Measured properties

- KSi2AlO6 (at 589 nm, in the basal plane): refractive index (measured) 1.508